Reported measurements

According to lab measurements, Fe2C (orthorhombic) has a unit cell of a = 4.704 Å, b = 4.318 Å, c = 2.83 Å.
In the laboratory, Au2Bi (maldonite, cubic) shows a unit cell of a = 7.958 Å.
In the laboratory, Ca0.5Al1.5Si10.5O0.5N15.5 (trigonal) shows a unit cell of a = 7.82 Å, c = 5.68 Å.
According to lab measurements, SrTiO3 (Pm-3m, cubic perovskite, 300 K) has a unit cell of a = 3.904 Å.
According to lab measurements, Tl (P63/mmc, hcp, 298 K) has a unit cell of a = 3.44 Å.
In the laboratory, Mn3Co (hexagonal, annealed) shows a unit cell of a = 2.41 Å, c = 4.45 Å.
According to lab measurements, BaPuO3 (powder, GdFeO3 type, Pbnm setting) has a unit cell of a = 6.219 Å, b = 6.19 Å, c = 8.744 Å.
In the laboratory, TlBa2CaCu2O7 (Tl-1212) shows a unit cell of a = 3.85 Å, c = 12.77 Å.
In the laboratory, Li3ZrS3 shows a unit cell of b = 3.59 Å, c = 9.22 Å.
According to lab measurements, CuSm3GeS7 (hexagonal) has a unit cell of c = 5.771 Å.
According to lab measurements, Ba(In0.5U0.5)O3 ((NH4)3FeF6 type ordered perovskite) has a unit cell of a = 8.52 Å.
According to lab measurements, MnS (Fm-3m, α, NaCl type, 1201 K) has a unit cell of a = 5.305 Å.
According to lab measurements, AgCd2GaSe4 (P63mc, wurtzite) has a unit cell of a = 4.251 Å, c = 6.956 Å.
According to lab measurements, Ag3SI (Pm-3m, β, 295 K) has a unit cell of a = 4.897 Å.
In the laboratory, Ag3Pb2Sb3S8 (diaphorite, monoclinic, alternative axis setting) shows a unit cell of b = 17.914 Å.
According to lab measurements, PuOS (tetragonal, UOS type) has a unit cell of a = 3.8 Å, c = 6.59 Å.